{"formula": "YbPd2Sn (Fm-3m, L2_1 (Heusler))", "source": "measured", "magnetic order": "antiferromagnetic"}
{"formula": "DyRh4B4", "source": "measured", "magnetic order": "ferromagnetic"}
{"formula": "La0.67Ca0.33Mn0.95Co0.05O3 (Pnma, orthorhombically distorted perovskite)", "source": "measured", "magnetic order": "ferromagnetic"}
{"formula": "Mn1.80Co0.20Sb (low-temperature state; ferrimagnetic above the transition)", "source": "measured", "magnetic order": "antiferromagnetic"}
{"formula": "TbZn2 (Imma, KHg2 type)", "source": "measured", "magnetic order": "antiferromagnetic"}
{"formula": "Cr (bulk)", "source": "measured", "magnetic order": "antiferromagnetic"}
{"formula": "Fe44Pd36P20 (amorphous, splat cooled)", "source": "measured", "magnetic order": "ferromagnetic"}
{"formula": "Sc3In (itinerant)", "source": "measured", "magnetic order": "ferromagnetic"}
{"formula": "Ba8Mn2Ge44 (Pm-3n, type-I clathrate)", "source": "measured", "magnetic order": "ferromagnetic"}
{"formula": "TbAs (NaCl type)", "source": "measured", "magnetic order": "antiferromagnetic"}
{"formula": "Sr2MnO4 (I4/mmm, K2NiF4 type)", "source": "measured", "magnetic order": "antiferromagnetic"}
{"formula": "UPd2Al3 (hcp)", "source": "measured", "magnetic order": "antiferromagnetic"}
{"formula": "PdF2 (P42/mnm, canted, weak ferromagnetic moment)", "source": "measured", "magnetic order": "antiferromagnetic"}
{"formula": "Tb3Fe5O12 (garnet, noncollinear Tb moments at low temperature)", "source": "measured", "magnetic order": "ferrimagnetic"}
{"formula": "BaMnO2.95 (8H)", "source": "measured", "magnetic order": "antiferromagnetic"}
{"formula": "ErFe4Al8", "source": "measured", "magnetic order": "antiferromagnetic"}
{"formula": "Er0.75Pr0.25 (polycrystal)", "source": "measured", "magnetic order": "ferromagnetic"}
{"formula": "MnF3 (C2/c, monoclinic)", "source": "measured", "magnetic order": "antiferromagnetic"}
{"formula": "LaSrMnO4", "source": "measured", "magnetic order": "antiferromagnetic"}
{"formula": "TbRuB2 (Pnma)", "source": "measured", "magnetic order": "ferromagnetic"}
{"formula": "DyAl2 (Fd-3m, MgCu2-type Laves phase)", "source": "measured", "magnetic order": "ferromagnetic"}
{"formula": "K2Mn0.88Fe0.12F4", "source": "measured", "magnetic order": "antiferromagnetic"}
{"formula": "Ti3Co20B6", "source": "measured", "magnetic order": "ferromagnetic"}
{"formula": "CrSBr (monolayer, intraplanar order)", "source": "measured", "magnetic order": "ferromagnetic"}